Experimental results

Pb (for Pb) | lab-measured | vacancy formation energy 0.49 eV
Ag (fcc, for Ag) | lab-measured | vacancy formation energy 1.16 eV
Mo (bcc) | lab-measured | vacancy formation energy 3.2 eV
Sb (rhombohedral) | lab-measured | vacancy formation energy 1.4 eV
Na (bcc, approximate, may include vacancy clusters) | lab-measured | vacancy formation energy 0.4 eV
Cd | lab-measured | vacancy formation energy 0.41 eV
Cu (fcc) | lab-measured | vacancy formation energy 1.28 eV
W (bcc) | lab-measured | vacancy formation energy 4 eV
Cd | lab-measured | vacancy formation energy 0.52 eV
Na (Im-3m, bcc) | lab-measured | vacancy formation energy 0.354 eV
Ti3Al (P63/mmc, α2 (D0_19), for Ti) | lab-measured | vacancy formation energy 1.55 eV
Pb (for Pb) | lab-measured | vacancy formation energy 0.5 eV
Zn (hcp) | lab-measured | vacancy formation energy 0.53 eV
Na (Im-3m, bcc, one of two values listed) | lab-measured | vacancy formation energy 0.39 eV
Ni (polycrystal, monovacancy formation enthalpy, two-state trapping model fit, for Ni) | lab-measured | vacancy formation energy 1.54 eV
Ni76.5Al23.5 (effective formation enthalpy, vacancies mainly on Ni sublattice, for Ni) | lab-measured | vacancy formation energy 2.01 eV